Sc2O3 has a 6.0 eV bandgap.

With a bandgap of 5.3 eV, Ho2O3 is an insulator.